In the laboratory, Co2B (I4/mcm, tetragonal) shows a unit cell of a = 5.01 Å, c = 4.21 Å.
According to lab measurements, Ba8Pt4Y3O17.5 (Pm-3m) has a unit cell of a = 8.35 Å.
In the laboratory, Cu3SbS4 (F-43m, film, zinc blende, disordered phase) shows a unit cell of a = 5.28 Å.
According to lab measurements, Y3Ga0.9Fe4.1O12 (Ia-3d, garnet) has a unit cell of a = 12.36 Å.
According to lab measurements, ZnAl2Te4 (tetragonal) has a unit cell of a = 8.42 Å, c = 24.18 Å.
In the laboratory, PrRe2 (P63/mmc, MgZn2 type (C14)) shows a unit cell of a = 5.34 Å, c = 8.8 Å.
According to lab measurements, AgBiSe2 (Fm-3m, NaCl type, cubic, disordered cations, high-temperature phase, 573 K) has a unit cell of a = 5.89 Å.
In the laboratory, Na2O (cF12) shows a unit cell of a = 5.56 Å.
In the laboratory, Ge0.07GaN (P63mc, film, wurtzite, sputtered at 200 C, 120 W) shows a unit cell of a = 3.2 Å, c = 5.2 Å.
In the laboratory, Ti0.220Co0.242Ga0.538 (298 K) shows a unit cell of a = 11.86 Å.
According to lab measurements, Pb3Sb8S15 (fülöppite) has a unit cell of b = 11.73 Å.
According to lab measurements, Zn(ClO4)2(H2O)6 (H4_11 (Mg(ClO4)2(H2O)6 type), pseudo-hexagonal cell) has a unit cell of a = 15.52 Å, c = 5.2 Å.